Laboratory data

Q: What Poisson's ratio has been measured for Zn (polycrystal, commercial purity, 298 K)?
A: 0.25.

Q: What Poisson's ratio has been measured for B4C (ceramic, hot-pressed, 99.6% dense)?
A: 0.17.

Q: What Poisson's ratio has been measured for CsI (Pm-3m, CsCl type, Hill average of single-crystal elastic constants, 286 K)?
A: 0.26.

Q: What Poisson's ratio has been measured for KI (from cubic elastic compliances, -s12/s11, along [100])?
A: 0.14.

Task: give the experimental result for Ni (polycrystal, polycrystalline average).
Answer: Poisson's ratio 0.3

Task: give the experimental result for CaCO3 (calcite).
Answer: Poisson's ratio 0.32

Q: What Poisson's ratio has been measured for C (Fd-3m, diamond, from Voigt-averaged single-crystal constants)?
A: 0.068.

Task: give the experimental result for MgCO3 (R-3c, magnesite).
Answer: Poisson's ratio 0.25

Q: What Poisson's ratio has been measured for PbTe (from measured sound speeds, 300 K)?
A: 0.28.

Q: What Poisson's ratio has been measured for Ti (P63/mmc, hcp)?
A: 0.32.

Task: give the experimental result for SiC (ceramic, sintered plate, average of nine points).
Answer: Poisson's ratio 0.16

Task: give the experimental result for Ca(OH)2 (P-3m1, polycrystal, portlandite, polycrystal average from single-crystal elastic constants).
Answer: Poisson's ratio 0.23

Q: What Poisson's ratio has been measured for Ge10Se90 (amorphous, 293 K)?
A: 0.31.

Q: What Poisson's ratio has been measured for Cu (polycrystal, polycrystalline average)?
A: 0.34.

Task: give the experimental result for TiNiSn (polycrystal, half-Heusler, hot-pressed).
Answer: Poisson's ratio 0.27

Task: give the experimental result for NaCl (isotropic aggregate average, 600 K).
Answer: Poisson's ratio 0.27

Q: What Poisson's ratio has been measured for Ag (polycrystal, commercially pure, 298 K)?
A: 0.37.

Q: What Poisson's ratio has been measured for SiO2 (quartz, Voigt-Reuss-Hill average from single-crystal elastic constants)?
A: 0.1.

Q: What Poisson's ratio has been measured for CoO (Fm-3m, rock salt, Hill average from single-crystal constants, 300 K)?
A: 0.33.

Q: What Poisson's ratio has been measured for InP (F-43m, zincblende, stress along <1-11>, transverse strain along <1-1-2>, from measured elastic constants, along [1-11], 300 K)?
A: 0.24.

Q: What Poisson's ratio has been measured for Fe (welded)?
A: 0.28.

Task: give the experimental result for K2CuF4 (tetragonal, Hill average of single-crystal constants, 298 K).
Answer: Poisson's ratio 0.27

Task: give the experimental result for ZrO2 (298 K).
Answer: Poisson's ratio 0.31

Task: give the experimental result for Pr (dhcp).
Answer: Poisson's ratio 0.29